Reported measurements

Rb2Mn3S4 (powder, Cs2Mn3S4 type) | measured | unit cell a = 5.845 Å, b = 11.21 Å, c = 13.66 Å
HfFeGe2 (ZrCrSi2 type) | measured | unit cell a = 10.116 Å, b = 9.14 Å, c = 7.968 Å
Ti3Au (Pm-3n, A15) | measured | unit cell a = 5.096 Å
AlP (cubic) | measured | unit cell a = 5.463 Å
Ni2GeO4 (Fd-3m, spinel) | measured | unit cell a = 8.22 Å
BaPrCoNbO6 (I4/mmm, rock-salt-ordered double perovskite) | measured | unit cell a = 5.683 Å, c = 8.063 Å
PbBi4Te7 (trigonal) | measured | unit cell c = 24.07 Å
NaMg3Cr5Fe(BO3)3Si6O18(OH)4 (R3m, chromdravite) | measured | unit cell a = 16.11 Å, c = 7.27 Å
TlBr (Pm-3m) | measured | unit cell a = 3.985 Å
NH4HgCl3 (P4/mmm, tetragonal) | measured | unit cell a = 4.19 Å, c = 7.94 Å
MnSb2O4 (P42/mbc, Pb3O4 type) | measured | unit cell a = 8.702 Å
Cd3As2 (α, body-centered tetragonal) | measured | unit cell a = 12.67 Å, c = 25.48 Å
Dy7Cl15 (vernier structure) | measured | unit cell a = 6.674 Å, b = 48.18 Å, c = 7.097 Å
Li (P63/mmc, hcp, structure assignment uncertain, 78 K) | measured | unit cell a = 3.08 Å
U2N3 (P-3m1, hexagonal, La2O3 type) | measured | unit cell a = 3.698 Å, c = 5.839 Å
Pb9Mg9Si9O24(OH)24 (P6322, molybdophyllite, 14 Å form) | measured | unit cell a = 9.371 Å, c = 27.44 Å
(ZrO2)0.8792(Y2O3)0.1208 (cubic, yttria-stabilized) | measured | unit cell a = 5.146 Å
FeZn7 (δ, hexagonal) | measured | unit cell a = 12.8 Å, c = 57.7 Å
SiC (P63mc, 6H) | measured | unit cell a = 3.075 Å, c = 15.06 Å
Cu2Se (berzelianite (cubic), 443 K) | measured | unit cell a = 5.85 Å
Fe3Pt (Pm-3m, Cu3Au type (L1_2)) | measured | unit cell a = 3.727 Å
Zn3Pb3TeV2O14 (cheremnykhite, orthorhombic, natural mineral, early cell determination) | measured | unit cell a = 8.58 Å, b = 14.86 Å, c = 5.18 Å
PrCrO3 (perovskite, cubic or pseudocubic cell) | measured | unit cell a = 3.852 Å
Bi4Ti2.60Mn0.40O11.6 (layered perovskite, B2cb setting, 298 K) | measured | unit cell a = 5.394 Å, b = 5.414 Å, c = 32.74 Å
SrHg3 (P63/mmc, Ni3Sn type) | measured | unit cell a = 6.906 Å, c = 5.106 Å
Na16Ca16(AlO2)48(SiO2)72(H2O)64 (mesolite) | measured | unit cell a = 18.43 Å, b = 56.45 Å, c = 6.55 Å
HfC | measured | unit cell a = 4.64 Å
SnBi3.94Te2.87Se3.96 (polycrystal, orthorhombic) | measured | unit cell a = 11.57 Å, b = 27.54 Å, c = 7.62 Å
Ta4Co4Si7 (I4/mmm, Co4Zr4Ge7 type) | measured | unit cell a = 12.524 Å, c = 4.962 Å
Al3.92Cr0.5Si1.58O9.79 (mullite type) | measured | unit cell a = 7.567 Å, b = 7.709 Å, c = 2.902 Å
YFe6Ge6 (YCo6Ge6 type) | measured | unit cell a = 5.11 Å, c = 4.049 Å
DyBa2Cu3O6.82 (orthorhombic, as grown under 1 atm O2) | measured | unit cell a = 3.828 Å, b = 3.889 Å, c = 11.668 Å